Experimental results

[measured] Pu (polycrystal, α, extrapolated to X-ray density, 303 K): Poisson's ratio = 0.15
[measured] Pb (polycrystal, rod, 291 K): Poisson's ratio = 0.45
[measured] GaAs ((111) face, in the plane of a (111) wafer): Poisson's ratio = 0.3
[measured] Si3N4 (ceramic, sintered): Poisson's ratio = 0.24
[measured] Zn (polycrystal): Poisson's ratio = 0.24
[measured] Fe (Im-3m, polycrystal, bcc): Poisson's ratio = 0.29
[measured] Al67Ti25Fe8 (Pm-3m, L1_2, 298 K): Poisson's ratio = 0.14
[measured] Pt (annealed, 298 K): Poisson's ratio = 0.39
[measured] Os (polycrystal, hexagonal, derived from measured elastic moduli): Poisson's ratio = 0.25
[measured] TiB2 (ceramic, hot pressed, 98.5% TiB2, zero void fraction): Poisson's ratio = 0.14
[measured] CdTe (F-43m): Poisson's ratio = 0.37
[measured] Mo (wrought, 298 K): Poisson's ratio = 0.32
[measured] Bi0.5Sb1.5Te3 (polycrystal, hot pressed): Poisson's ratio = 0.28
[measured] MoC (hexagonal): Poisson's ratio = 0.2
[measured] Bi (298 K): Poisson's ratio = 0.3
[measured] Ba8Al15Si31 (clathrate, sample B, 298 K): Poisson's ratio = 0.25
[measured] SiC (ceramic, α, sintered, 1273 K): Poisson's ratio = 0.12
[measured] Ti (commercially pure): Poisson's ratio = 0.36
[measured] In (293 K): Poisson's ratio = 0.45
[measured] Dy (P63/mmc, hcp): Poisson's ratio = 0.24
[measured] TiO2 (P42/mnm, rutile): Poisson's ratio = 0.29
[measured] B4C (ceramic, hot-pressed without additive, porosity below 0.5%): Poisson's ratio = 0.17
[measured] Ti2SC (211 MAX phase): Poisson's ratio = 0.16
[measured] SiC (β): Poisson's ratio = 0.17